formula	static permittivity (experimental)
BN (ceramic, hexagonal, hot-pressed, density 2.0 g/cm3)	4.5
Ca(Li0.1667Nb0.3333Ti0.5)O3 (ceramic, microwave frequency, oxygen-deficient O3-δ)	55
SiO2 (amorphous, at 8.5 GHz, density 2.20 g/cm3)	3.8
Ba3Zr0.0645Ni0.1625Zn0.816Ta1.957O9 (ceramic, perovskite, at microwave frequency)	29
Ca4.18Co0.82Nb2TiO12 (ceramic, at microwave frequency (about 4 GHz))	37
CaTiO3 (ceramic, perovskite, microwave frequency)	162
Sr2Nb2O7 (eps22, at 1 kHz, along b, 298 K)	46
BaTiO3 (ceramic, 300 K)	4100
Al2O3 (R-3c, sapphire, 1 kHz to 1 GHz, in the basal plane, 298 K)	9.3
LiH3(SeO3)2 (component eps11, 298 K)	13
Bi0.51La0.09Pb0.4Fe0.6Ti0.4O3 (ceramic, at 1 kHz, conventional solid state reaction)	500
SrTiO3 (film, pulsed-laser-deposited film on TiN/Si, highest value)	270
SiO2 (amorphous, fused silica, at 98.3 MHz, cryogenic temperature (superconducting lead resonator))	3.6
Al2O3 (amorphous, film, approximate, layer in ZrO2/Al2O3/ZrO2 capacitor stack)	9
Ba0.5Sr0.5TiO3 (film, 50 nm thick film, Pt electrodes)	400
Al2O3 (ceramic, 99% alumina, at 1 MHz)	9.7
MgO	9.5
BaTi4O9 (ceramic, microwave frequency, citrate route, sintered 1250 C)	36
SiO2 (amorphous, film, thermally grown film)	4
Pb(Ti0.48Zr0.52)O3 (ceramic, tetragonal perovskite, free, perpendicular to poling axis)	1180
SrWO4 (ceramic, scheelite, microwave frequency)	8.1
Y3Fe5O12 (garnet, microwave frequency)	15
Zr0.8TiSn0.2O4 (at 7 GHz)	37
Sr0.75Ba0.25Nb2O6 (tungsten bronze)	3400
Si (10 MHz to 1 GHz, 4.2 K)	12
Sc2O3 (50 Hz to 50 kHz, 298 K)	14
PbS	190
Ba(Zr0.2Ti0.8)O3 (ceramic, normally sintered at 1400 C)	7870
Mg2SiO4 (orthorhombic, along c)	6.7
BaTiO3 (ceramic, poled, perpendicular to poling axis, constant stress (free))	1620
(Ta2O5)0.92(TiO2)0.08 (ceramic, H-TiTa18O47 type, monoclinic, laser sintered at 1.528 kW/cm2)	442
SrTiO3 (cubic, 298 K)	250